Laboratory data

When OsO4 is measured, the density is 5.1 g/cm³.